Experimental results

Q: What elastic constant C11 has been measured for InSb?
A: 66.2 GPa.

Q: What elastic constant C11 has been measured for RbI (Fm-3m, NaCl structure, adiabatic, 298 K)?
A: 25.83 GPa.

Task: give the experimental result for Cu0.96Ga0.04.
Answer: elastic constant C11 165.2 GPa

Task: give the experimental result for KCl (Fm-3m, NaCl structure, adiabatic, 298 K).
Answer: elastic constant C11 40.78 GPa